Q: What superconducting temperature has been measured for YBa2Cu3O6.88?
A: 87.9 K.